## N2H6F2 (R-3m, rhombohedral, hexagonal axes)
Measured results
unit cell: a = 4.43 Å, c = 14.37 Å

## Tc3P (I-4, tetragonal, Fe3P type)
Measured results
unit cell: a = 9.568 Å, c = 4.736 Å

## Sr2MnGe2OS6 (tetragonal)
Measured results
unit cell: c = 6.207 Å

## (NbSe4)10I3 (P4/mcc, tetragonal)
Measured results
unit cell: a = 9.464 Å, c = 31.91 Å

## RbAlGe3O8 (high sanidine, 298 K)
Measured results
unit cell: a = 9.13 Å, b = 13.57 Å, c = 7.465 Å

## InAs (P63mc, wurtzite)
Measured results
unit cell: a = 4.274 Å

## YbFeMgO4 (R-3m, (1,1)-type)
Measured results
unit cell: a = 3.429 Å

## Co2CrGa (Heusler)
Measured results
unit cell: a = 5.805 Å